Band gap
- Os₂Si₃: 2.3 eV
- Ru₂Si₃ (orthorhombic): 1.08 eV